| formula | static permittivity, measured |
|---|---|
| Si (low frequency (60 Hz or 1 kHz)) | 11.9 |
| SrTiO3 (film, approximate, at 100 kHz, 50 nm ALD film crystallised at 550 C, Sr-rich (about 60 at% Sr/(Sr+Ti))) | 85 |
| Pb0.99La0.01(Zr0.53Ti0.47)0.9975O3 (ceramic, from capacitance of stressed, partly reduced wafer) | 1200 |
| Ba4Nd6.5333Bi2.8Ti18O54 (ceramic, at microwave frequency) | 103.3 |
| CdS (hexagonal, at 1 MHz) | 10 |
| Ba0.2Ca0.8(Fe0.5Nb0.5)O3 (ceramic, at 7.4 GHz) | 45.5 |
| NaCl | 5.62 |
| CaSO4(H2O)2 (gypsum) | 6.83 |
| Mg2Al4Si5O18 (ceramic, cordierite, real part, microwave absorber matrix) | 4.5 |
| Bi2O3 (film, reactively sputtered film) | 38 |
| Cu2O (cuprite, at 100 kHz, 298 K) | 7.6 |
| PbTa2O6 (approximate, at 10 kHz, in the basal plane, 298 K) | 300 |